Laboratory data

compound	density (experimental) [g/cm³]
PuO2 (Fm-3m, fluorite, sintered at high temperature)	11.46
CoSe (P63/mmc, NiAs type)	7.65
HgGaTe2 (tetragonal)	7.3
MnCl2	2.93